Measured properties

Q: What saturation moment per atom has been measured for Pd2F6 (R-3, LiSbF6 type, 4.2 K)?
A: 0.225 μB.

Task: give the experimental result for Mn3SnN (perovskite, ferromagnetic, per Mn atom).
Answer: saturation moment per atom 0.396 μB